{"formula": "Pu", "source": "lab-measured", "Young's modulus [GPa]": 93}
{"formula": "Si (substrate beam)", "source": "lab-measured", "Young's modulus [GPa]": 163}
{"formula": "Ti (typical value, 298 K)", "source": "lab-measured", "Young's modulus [GPa]": 116}
{"formula": "Al (Fm-3m, fcc)", "source": "lab-measured", "Young's modulus [GPa]": 71}
{"formula": "Be (P63/mmc, α (A3), 298 K)", "source": "lab-measured", "Young's modulus [GPa]": 318}
{"formula": "Au (single crystal or bulk)", "source": "lab-measured", "Young's modulus [GPa]": 80}
{"formula": "SiC (whisker, representative value)", "source": "lab-measured", "Young's modulus [GPa]": 483}
{"formula": "Bi (cast, specific gravity 9.78)", "source": "lab-measured", "Young's modulus [GPa]": 32}
{"formula": "Si (derived from stiffness constants, along [100])", "source": "lab-measured", "Young's modulus [GPa]": 130}
{"formula": "Fe (polycrystal, α)", "source": "lab-measured", "Young's modulus [GPa]": 207}
{"formula": "SiO2 (amorphous, fused silica)", "source": "lab-measured", "Young's modulus [GPa]": 71}
{"formula": "Fe (Im-3m, polycrystal, bcc, random grain orientation)", "source": "lab-measured", "Young's modulus [GPa]": 205}